{"formula": "GaPrTe3 (hexagonal)", "source": "experimental", "unit cell": "a = 10.52 Å, c = 6.45 Å"}
{"formula": "Np (α, 485 K)", "source": "experimental", "unit cell": "a = 4.746 Å, b = 4.909 Å, c = 6.704 Å"}
{"formula": "Ba2GdTaO6 (tetragonal)", "source": "experimental", "unit cell": "a = 5.997 Å, c = 8.518 Å"}
{"formula": "ReSi1.75 (triclinic)", "source": "experimental", "unit cell": "a = 3.138 Å, b = 3.12 Å, c = 7.67 Å"}